Laboratory data

formula & method & piezoelectric coefficient d33 [pC/N] \\
\hline
PbTiO3 (ceramic, poled) & experiment & 51 \\
CdSe & experiment & 7.84 \\
Bi0.34Pb0.66Sc0.34Ti0.66O3 (film, perovskite, approximate local effective value, substrate-clamped (100)-oriented film, along [100]) & experiment & 70 \\
Na0.5K0.5NbO3 (ceramic) & experiment & 127 \\
PbMg0.2233Nb0.4467Ti0.33O3 & experiment & 1500 \\
Pb0.93La0.07(Zr0.65Ti0.35)0.9825O3 & experiment & 400 \\
K0.5Na0.5NbO3 (ceramic, conventionally sintered, density 4.25 g/cm3) & experiment & 80 \\
Bi0.42Pb0.58Sc0.42Ti0.58O3 (rhombohedral perovskite, 623 K) & experiment & 3100 \\
PbTiO3 (298 K) & experiment & 50 \\
Bi0.83Sm0.17FeO3 (film, approximate, effective high-field value, 200 nm epitaxial film on SrRuO3-buffered (001) SrTiO3) & experiment & 55 \\
Ca5(PO4)3(OH) (film, 500 nm nanocrystalline film on silicon, not deliberately poled) & experiment & 16 \\
AgGaGe2S2Se4 (effective coefficient, 352 K) & experiment & 18 \\
Na0.5Bi0.5TiO3 (R3c, ceramic, rhombohedral perovskite, 298 K) & experiment & 73 \\
Pb0.988(Ti0.48Zr0.52)0.976Nb0.024O3 (ceramic, poled) & experiment & 374 \\
BaTiO3 (ceramic, tetragonal perovskite, polarized ceramic, 298 K) & experiment & 190 \\
Ba0.94Ca0.06Ti0.925Zr0.075O3 (ceramic, rhombohedral-orthorhombic phase boundary, 298 K) & experiment & 360 \\
K0.5Na0.5NbO3 (ceramic, undoped) & experiment & 80 \\
CaBi4Ti4O15 & experiment & 7 \\
Pb0.922La0.078(Zr0.7Ti0.3)0.9805O3 (ceramic) & experiment & 520 \\
BaTiO3 (ceramic, poled, grain size 2.1 um, domain size 50 nm) & experiment & 350 \\
(BiFeO3)0.71(BaTiO3)0.29 (ceramic, with 1.5% MnO2 added) & experiment & 159 \\
BiFeO3 (ceramic, doped with 0.125 at.% Co) & experiment & 40 \\
PbTiO3 (ceramic, 298 K) & experiment & 51 \\
Na0.445Bi0.445Ba0.11TiO3 (ceramic, poled, maximum over DC poling field) & experiment & 140 \\
K0.5Na0.5NbO3 (ceramic, 96.2% dense) & experiment & 97 \\
SrBi2Nb2O9 (ceramic, ordinarily fired, unoriented) & experiment & 14.9 \\
Na0.47Bi0.47Ba0.06TiO3 (ceramic, poled, solid-state reaction) & experiment & 85 \\
Bi0.3Pb0.7Sc0.3Ti0.6Mn0.0333Nb0.0667O3 (ceramic, perovskite, morphotropic phase boundary composition) & experiment & 210 \\
Zn0.9Cu0.1O (film, hydrothermal film, 10 at.% Cu) & experiment & 79.8 \\
Pb0.94Sr0.05La0.01(Zr0.52Ti0.48)O3 (ceramic, perovskite, poled, 97-98% dense) & experiment & 480 \\
CaBi4Ti4O12 (ceramic, Aurivillius) & experiment & 14 \\
Ba0.91Ca0.09Sn0.084Ti0.916O3 (ceramic, poled, BTS-30BCT composition, 298 K) & experiment & 530 \\